formula	linear thermal expansion coefficient (experimental) [10⁻⁶/K]
Mn0.778Ge0.201Fe0.021 (annealed)	-0.9
B4C (ceramic, mean)	5
MgAl2O4 (spinel)	8.1
(ZrO)2P2O7	1.7
BeO (ceramic, 413 K)	6
Fe (Im-3m, α, 298 to 773 K)	14
Y2O3 (cubic)	7
Cu (commercial material, 298 K)	17
I8Sn24P19.3 (powder, inverse clathrate type I, 200 to 300 K)	11
ThO2 (mean linear coefficient, 273 to 1273 K)	9.2
Cu (polycrystal, oxygen-free grade C10100)	17
Mg (along c, 100 K)	16
Ag (288 to 373 K)	19
Ti (99.8-99.9% pure)	8.4
LiAlSiO4 (β-eucryptite, along c)	-18
Na2.5Zr2Si1.5P1.5O12 (NaSICON, along c, 298 to 1263 K)	16
NaAlSi2O6 (keatite type, along c, 293 to 1073 K)	3.4
Cd (linear term at 0 C of quadratic fit to measured length, 273 K)	27
SiC (β, fcc)	5.3
Al (commercial purity, grade L1)	24
TiO (cubic)	9
La0.8Sr0.2Co0.2Fe0.8O3 (perovskite, temperature range not clearly stated)	15
MgAl2O4 (spinel, 273 to 973 K)	8.4
Mg (polycrystal, 293 to 573 K)	28